V (293 K) by measurement -> elastic constant C12 118.7 GPa
AgBr (Fm-3m, NaCl type, 300 K) by measurement -> elastic constant C12 32.7 GPa
Ge (Fd-3m, diamond, 300 K) by measurement -> elastic constant C12 48.58 GPa
U (α, adiabatic, 298 K) by measurement -> elastic constant C12 46.5 GPa
Al (cubic, 298 K) by measurement -> elastic constant C12 63 GPa
Ge (293 K) by measurement -> elastic constant C12 47.9 GPa
NH4LiSO4 (295.15 K) by measurement -> elastic constant C12 19.7 GPa
CaMoO4 by measurement -> elastic constant C12 66 GPa
Ge by measurement -> elastic constant C12 48.25 GPa
SiO2 (α-quartz, 298 K) by measurement -> elastic constant C12 7.04 GPa
CsCl (298 K) by measurement -> elastic constant C12 8.82 GPa
Ca3Rh4Sn13 (ternary stannide, 200 K) by measurement -> elastic constant C12 73.3 GPa
NaBi(MoO4)2 (I41/a, scheelite type) by measurement -> elastic constant C12 51.97 GPa
(ZrO2)0.9(Y2O3)0.1 (cubic) by measurement -> elastic constant C12 117 GPa
Mg (adiabatic, 298 K) by measurement -> elastic constant C12 25.6 GPa
Ca(OH)2 (P-3m1, portlandite) by measurement -> elastic constant C12 36.18 GPa
NaCl by measurement -> elastic constant C12 11.5 GPa
ZnS (hexagonal, 298 K) by measurement -> elastic constant C12 60.15 GPa
NaCl (Fm-3m, halite, 300 K) by measurement -> elastic constant C12 11.94 GPa
KCl (adiabatic) by measurement -> elastic constant C12 7.05 GPa
SiO2 (α-quartz, just below alpha-beta transition, 843 K) by measurement -> elastic constant C12 -27.4 GPa
SrTiO3 by measurement -> elastic constant C12 102 GPa
Al (Fm-3m, fcc, 600 K) by measurement -> elastic constant C12 57.58 GPa
Ar (Fm-3m, fcc, 10 K) by measurement -> elastic constant C12 2.39 GPa
Ca3Al2Si3O12 (grossular garnet, 1000 K) by measurement -> elastic constant C12 89.9 GPa
V (cubic, 100 K) by measurement -> elastic constant C12 119.06 GPa
Ca3Fe2Si3O12 (Ia-3d, andradite, garnet, 96 mol% andradite, 298 K) by measurement -> elastic constant C12 92 GPa
Pb (298 K) by measurement -> elastic constant C12 42 GPa
Al5SiO9.5 (mullite, 298 K) by measurement -> elastic constant C12 105 GPa
C (Fd-3m, diamond, 300.7 K) by measurement -> elastic constant C12 124.4 GPa
NaClO3 by measurement -> elastic constant C12 15.5 GPa
Sr8Ga16Ge30 (298 K) by measurement -> elastic constant C12 41 GPa